Zr (II, 298 K) | experimental | standard entropy 9.18 cal/(mol K)